Values from experiment

SrF2 (polycrystal, cubic, 293 K) | experimental | Poisson's ratio 0.29
Si3N4 (ceramic, indicative value) | experimental | Poisson's ratio 0.28